composition	unit cell (measured)
TbNi0.2Ga1.8 (P63/mmc, CaIn2 type)	a = 4.339 Å, c = 7.418 Å
SrCeO3 (orthorhombic)	a = 8.58 Å, b = 6.007 Å, c = 6.146 Å
La2O2SO4 (powder, orthorhombic)	a = 4.286 Å, b = 4.194 Å, c = 13.72 Å
V2O5	a = 11.544 Å, b = 3.571 Å, c = 4.383 Å
HfPd2 (I4/mmm, MoSi2 type)	a = 3.4 Å
W2B5 (ε, hexagonal)	a = 2.982 Å, c = 13.87 Å
LaN (Fm-3m, B1)	a = 5.29 Å
Yb2Co3Ga9 (Y2Co3Ga9 type)	a = 12.691 Å, b = 7.327 Å, c = 9.353 Å